## Co76P24 (amorphous, for Co-P)
Experimental results
bond length: 2.28 Å